Measurements on Mg3Si2O5(OH)4 (clinochrysotile) yield a density of 2.59 g/cm³.